The forbidden gap is 0 eV for Hg₃Mg₅, 3.2 eV for Hg₃Se₂Cl₂, 0 eV for Hg₃NbF₆ and 1.93 eV for Hg₃Te₂I₂.